Reported measurements

formula & method & static permittivity \\
\hline
Ba0.75Sr0.25TiO3 (film, 30 nm thick film, rf sputtered at 660 C on Pt) & experiment & 250 \\
S (rhombic, at 1 kHz, along b, 298 K) & experiment & 4 \\
KH2PO4 (tetragonal, clamped, along c) & experiment & 20 \\
Ba6Ta4TiO18 (ceramic, at microwave frequency) & experiment & 29.3 \\
AgCl & experiment & 12.3 \\
LiTaO3 (in the basal plane) & experiment & 40.9 \\
Ga2O3 (C2/m, β, approximate) & experiment & 10 \\
ZnO (low-frequency, along c) & experiment & 8.84 \\
Mg2SiO4 (forsterite, at 1 MHz, along b, 293 K) & experiment & 7.71 \\
BaTiO3 (P4mm, ceramic, tetragonal, at 1 kHz, submicron grains, 298 K) & experiment & 1306 \\
LaAlO3 (along a, 298 K) & experiment & 24 \\
NH4H2PO4 (33 component, along c) & experiment & 15 \\